- Si (donor, (0/+) transition, for C interstitial-O interstitial pair): defect level above the valence band (lab-measured) 0.35 eV
- SiC (R3m, 15R, acceptor, for B): defect level above the valence band (lab-measured) 0.67 eV
- C (diamond, acceptor, moderate doping, for B): defect level above the valence band (lab-measured) 0.37 eV
- Ge (acceptor, singly charged state, for Fe): defect level above the valence band (lab-measured) 0.34 eV